Measured properties

Measurements on Zn (273 to 373 K) yield a linear thermal expansion coefficient of 31.2 10⁻⁶/K.

By experiment, one obtains for Sb (mean from 0 °C, in the basal plane, 273.15 to 673.15 K) a linear thermal expansion coefficient of 8.1 10⁻⁶/K.

By experiment, one obtains for MoS2 (hexagonal, along c, 300 to 1000 K) a linear thermal expansion coefficient of 8.65 10⁻⁶/K.

Measurements on GdB6 (Pm-3m, CaB6 type) yield a linear thermal expansion coefficient of 8.7 10⁻⁶/K.

By experiment, one obtains for Fe0.879Si0.121 (polycrystal, rapidly quenched, 6.5 wt% Si, 423 K) a linear thermal expansion coefficient of 11.6 10⁻⁶/K.

Measurements on La0.7Sr0.3CoO3 (ceramic, rhombohedral perovskite, oxygen content 3-delta, 298 to 1273 K) yield a linear thermal expansion coefficient of 14.8 10⁻⁶/K.

Measurements on PbF2 (cubic) yield a linear thermal expansion coefficient of 29 10⁻⁶/K.

Measurements on SiO2 (crystalline silica, polymorph not named, along c, 298 K) yield a linear thermal expansion coefficient of 7.97 10⁻⁶/K.

By experiment, one obtains for ZnGeP2 (tetragonal, along a) a linear thermal expansion coefficient of 7.8 10⁻⁶/K.

By experiment, one obtains for Bi (525 K) a linear thermal expansion coefficient of 12.4 10⁻⁶/K.

Measurements on Be (hcp, 293 K) yield a linear thermal expansion coefficient of 11.6 10⁻⁶/K.

By experiment, one obtains for Rh (1100 K) a linear thermal expansion coefficient of 12.4 10⁻⁶/K.

Measurements on Bi (along c, 200 K) yield a linear thermal expansion coefficient of 16.2 10⁻⁶/K.

By experiment, one obtains for Zn (along c, 200 K) a linear thermal expansion coefficient of 65.5 10⁻⁶/K.

Measurements on W (2273 K) yield a linear thermal expansion coefficient of 6.3 10⁻⁶/K.

Measurements on Cr2(MoO4)3 (powder, orthorhombic, Sc2(WO4)3 type, along a, 673 to 973 K) yield a linear thermal expansion coefficient of -0.7 10⁻⁶/K.